Q: What density has been measured for (Co(NH3)5(H2O))2(SO4)3(H2O)2 (tetragonal, 293 K)?
A: 1.854 g/cm³.

Task: give the experimental result for SiC (α (hexagonal), 300 K).
Answer: density 3.208 g/cm³

Q: What density has been measured for Ti3O5 (298 K)?
A: 4.24 g/cm³.

Task: give the experimental result for BeO (bromellite, X-ray density).
Answer: density 3.0104 g/cm³

Q: What density has been measured for Ta2O5 (α (high-temperature))?
A: 8.37 g/cm³.

Q: What density has been measured for Ag5SbS4 (stephanite, specific gravity of mineral)?
A: 6.2 g/cm³.

Q: What density has been measured for MgCO3 (magnesite, specific gravity)?
A: 3 g/cm³.

Task: give the experimental result for Ti (hcp, commercially pure titanium TA2).
Answer: density 4.51 g/cm³

Task: give the experimental result for Ni3P (I-4, Fe3P type, 298 K).
Answer: density 7.7 g/cm³

Task: give the experimental result for NaCa2Al5Si5O20(H2O)6 (Pnna, thomsonite, from X-ray cell).
Answer: density 2.373 g/cm³

Q: What density has been measured for Mg2(B6O7(OH)6)2(H2O)9 (P21/c, admontite, measured specific gravity)?
A: 1.82 g/cm³.

Q: What density has been measured for HgGa2S4 (I-4, defect chalcopyrite)?
A: 5 g/cm³.

Q: What density has been measured for NH4Cs2(UO2)2F7 (Immm)?
A: 4.62 g/cm³.

Task: give the experimental result for NH4Al(SeO4)2(H2O)12.
Answer: density 1.888 g/cm³

Q: What density has been measured for TaTe2 (R-3m, rhombohedral)?
A: 9.4 g/cm³.

Task: give the experimental result for KMgCl3(H2O)6 (carnallite, specific gravity, 292.5 K).
Answer: density 1.6 g/cm³

Task: give the experimental result for Pu (δ', face-centred tetragonal, 720 K).
Answer: density 16.01 g/cm³

Q: What density has been measured for Al (solid at melting point, 933.47 K)?
A: 2.534 g/cm³.

Task: give the experimental result for ZnO (zincite).
Answer: density 5.607 g/cm³

Q: What density has been measured for Pb (commercially pure, relative density)?
A: 11.3 g/cm³.

Q: What density has been measured for Fe(BF4)2(H2O)6 (hexagonal)?
A: 2.038 g/cm³.

Task: give the experimental result for Mn5Al2Si3O10(OH)8 (pennantite, calculated from unit cell).
Answer: density 3.18 g/cm³

Task: give the experimental result for W (initial density of shock-wave samples).
Answer: density 19.22 g/cm³

Task: give the experimental result for RbSb (P212121).
Answer: density 4.08 g/cm³

Task: give the experimental result for AlB2 (hexagonal).
Answer: density 3.1 g/cm³

Task: give the experimental result for Al3Nb (ordered tetragonal).
Answer: density 4.54 g/cm³

Task: give the experimental result for Al4SiN4O2 (15R, calculated from lattice parameters).
Answer: density 3.39 g/cm³

Task: give the experimental result for Au (native gold, specific gravity).
Answer: density 19.3 g/cm³

Task: give the experimental result for Na4CoO4 (triclinic, directly measured, not X-ray density).
Answer: density 2.87 g/cm³

Task: give the experimental result for Be(NO3)2(H2O)3 (298 K).
Answer: density 1.6 g/cm³

Q: What density has been measured for Ca5Si6O17(H2O) (tobermorite)?
A: 2.7 g/cm³.

Q: What density has been measured for ZrI3?
A: 5.18 g/cm³.